| compound | melting point [°C], experimental |
|---|---|
| CuO (tenorite) | 1120 |
| TiO2 (in O2 at 760 torr) | 1870 |
| ThTe (Pm-3m, CsCl type, in flowing inert gas at 1 to 3 atm) | 1680 |
| BaHg11 (incongruent) | 255 |
| BiCl3 | 227 |
| MgSiO3 (incongruent, to forsterite and liquid) | 1560 |
| Zn8Au5 | 644 |
| SeCl4 (cubic) | 305 |
| Pb5(AsO4)3F (fluomimetite) | 1040 |
| N2 (β (hexagonal)) | -210 |
| K2TiCl4 (incongruent) | 671 |
| NO (solid) | -164 |
| Pd | 1550 |
| PBr3 | -40 |
| Gd2SiO5 | 1900 |
| Cs2SeO4 | 985 |